Values from experiment

- Zr (α, for O, 563 to 923 K): activation energy of diffusion (measured) 44 kcal/mol
- Ti (Im-3m, polycrystal, β, for U, 1173 to 1673 K): activation energy of diffusion (measured) 29.3 kcal/mol